Experimental results

formula, source, melting point [°C]
"ZrO2 (Fm-3m, cubic fluorite, approximate)", experimental, 2710
Na2S(H2O)2.5, experimental, 98
CaF2, experimental, 1400
"NaI (Fm-3m, NaCl type)", experimental, 653
CaAl2O4 (monoclinic), experimental, 1600
AgCl, experimental, 457
NdGaO3 (orthorhombic), experimental, 1600
Li2SO4, experimental, 857
"NbN (film, fcc)", experimental, 2300
CaBr2(H2O)6 (congruent melting of the hydrate), experimental, 34
PF5 (triple point), experimental, -94
FeCl2, experimental, 667
Ag2Te, experimental, 960
(GeH3)2Se, experimental, -41
N2 (β), experimental, -210
Cu2CdSiS4 (incongruent), experimental, 1020
"CoSb3 (Im-3, skutterudite, incongruent, peritectic decomposition)", experimental, 876
Pd, experimental, 1550
La2GeS5 (monoclinic), experimental, 1100
"SrBr2 (anhydrous, after loss of water from hexahydrate)", experimental, 643
"GaSb (F-43m, zincblende, approximate)", experimental, 705
CsTeCl5 (incongruent), experimental, 536
Sb (gray), experimental, 631
WCl6 (hexagonal), experimental, 275
UO2(NO3)2(H2O)2, experimental, 184
Zn3In2S6 (hexagonal), experimental, 1200
"NpF6 (Pnma, triple point, under own vapour pressure)", experimental, 55
ZrCl4 (sublimes at 335 C), experimental, 437
Au0.244Cu0.756, experimental, 1000
Sn (beta (white)), experimental, 232
IF7 (sublimes at 1 atm slightly below this), experimental, 5.5
Na4CaSi3O9 (incongruent), experimental, 1140